Task: give the experimental result for Pb2Dy8(SiO4)6O2 (P63/m, apatite).
Answer: unit cell a = 9.47 Å, c = 6.87 Å

Q: What unit cell has been measured for AmSb (Fm-3m, NaCl type)?
A: a = 6.239 Å.

Task: give the experimental result for HgBa2CuO4 (Hg-1201).
Answer: unit cell a = 3.875 Å, c = 9.51 Å

Q: What unit cell has been measured for Ca5(PO4)3Cl (monoclinic chlorapatite, P2_1/b setting, gamma = 120 deg, doubled b axis)?
A: b = 19.282 Å.

Task: give the experimental result for Li2MgSiO4 (monoclinic P21/n).
Answer: unit cell a = 4.992 Å, b = 10.681 Å, c = 6.289 Å

Task: give the experimental result for MnAl2(PO4)2(OH)2(H2O)6 (kayrobertsonite, triclinic, 298 K).
Answer: unit cell a = 10.06 Å, b = 10.167 Å, c = 6.108 Å

Q: What unit cell has been measured for K2ZrO3 (orthorhombic)?
A: b = 6.97 Å.

Task: give the experimental result for MnO (Fm-3m, rock salt, 298 K).
Answer: unit cell a = 4.426 Å

Task: give the experimental result for YbBr2 (CaCl2 type).
Answer: unit cell a = 6.63 Å, b = 6.93 Å, c = 4.37 Å

Q: What unit cell has been measured for DyRu3B2 (P6/mmm, hexagonal CeCo3B2 type)?
A: c = 3.011 Å.

Q: What unit cell has been measured for Cu4SnS4 (orthorhombic, 298 K)?
A: b = 7.75 Å, c = 6.454 Å.

Task: give the experimental result for Ca2LaSbO6 (powder, monoclinic double perovskite).
Answer: unit cell a = 5.685 Å, b = 5.878 Å, c = 8.172 Å